Experimental results

[measured] FeS (298 K): formation enthalpy = -23.7 kcal/mol
[measured] TeBr4 (298 K): formation enthalpy = -49.3 kcal/mol